Si (n-type, cleaved surface, metal deposited in UHV, with Cr) | experimental | Schottky barrier for electrons 0.57 eV
GaN ((01-10) face, n-type, UHV cleaved, with Ag) | experimental | Schottky barrier for electrons 0.95 eV
GaN (n-type, thickest Au film, degraded diodes, with Au) | experimental | Schottky barrier for electrons 0.69 eV
SiC (P63mc, (000-1) face, 6H, n-type, C face, with Pd, 300 K) | experimental | Schottky barrier for electrons 1.58 eV
GaAs (crystallized silicide, annealed 800 C 20 min, with TaSi2) | experimental | Schottky barrier for electrons 0.78 eV
SiC (F-43m, film, 3C, approximate, n-/n+ SiC on n+ Si, with Pt) | experimental | Schottky barrier for electrons 0.85 eV
SiC (n-type, 6H and 15R polytypes, cleaved and etched surfaces, with Au) | experimental | Schottky barrier for electrons 1.45 eV
Si ((100) face, n-type Si, polycrystalline randomly oriented Ir, with Ir) | experimental | Schottky barrier for electrons 0.914 eV
GaAs (n-type, HCl:H2O cleaned, as-deposited contact, with Mn) | experimental | Schottky barrier for electrons 0.77 eV
Si (n-type, etched surface, with Pb) | experimental | Schottky barrier for electrons 0.41 eV
SiC (F-43m, film, (100) face, 3C, contact annealed at 800 C, grown on Si, with Pt) | experimental | Schottky barrier for electrons 1.35 eV
ZnSe (n-type, with Au, 300 K) | experimental | Schottky barrier for electrons 1.36 eV
Si (n-type, baseline device without purposeful interfacial oxide, with Ag) | experimental | Schottky barrier for electrons 0.73 eV
Al0.25Ga0.75N (strained layer on GaN with 2DEG, with Re) | experimental | Schottky barrier for electrons 1.68 eV
AgInSe2 (I-42d, chalcopyrite, effective barrier height, with Ni) | experimental | Schottky barrier for electrons 0.6 eV
SiC (P63mc, 6H, Si-face, monolayer graphene contact, CVD, with C) | experimental | Schottky barrier for electrons 0.35 eV
Si ((100) face, epitaxial, fully faceted, 7-fold type A {111} facets, with NiSi2) | experimental | Schottky barrier for electrons 0.65 eV
Si (n-type Si, with NiSi2) | experimental | Schottky barrier for electrons 0.7 eV
SiC (4H, lowest reported, ideality factor 1.045, with Mo) | experimental | Schottky barrier for electrons 1.01 eV
ZnO (N2O plasma treated, ideality factor 1.4, with Pd) | experimental | Schottky barrier for electrons 0.6 eV
ZnSe (with Cu) | experimental | Schottky barrier for electrons 1.1 eV
GaAs (film, (100) face, undoped MBE film, As-stabilised c(2x8) surface, with Ag) | experimental | Schottky barrier for electrons 0.83 eV
Si (n-type Si, polycrystalline metal, (111) and (100) faces; UHV samples give higher barrier, with Cu) | experimental | Schottky barrier for electrons 0.61 eV
Si (lightly doped n-type, with Ni) | experimental | Schottky barrier for electrons 0.63 eV
SiC (P63mc, 4H, n-type, with Cu, 300 K) | experimental | Schottky barrier for electrons 1.6 eV
BaHf0.5Ti0.5O3 (film, conduction band offset to metal electrode, with TiN) | experimental | Schottky barrier for electrons 0.7 eV
InP ((110) face, n-type, chemically etched surface, with Ag, 300 K) | experimental | Schottky barrier for electrons 0.55 eV
GaAs ((001) face, laterally homogeneous contact, image-force corrected, with Ni) | experimental | Schottky barrier for electrons 0.91 eV
SiC ((0001) face, 6H, n-type, not corrected for image-force lowering, with Ni) | experimental | Schottky barrier for electrons 1.06 eV
GaN (film, as-grown surface, with Ni) | experimental | Schottky barrier for electrons 0.85 eV
ZnSe (Ni/Au contact, vapour-phase-grown ZnSe, with Ni) | experimental | Schottky barrier for electrons 1.49 eV
CdTe (with Au) | experimental | Schottky barrier for electrons 0.91 eV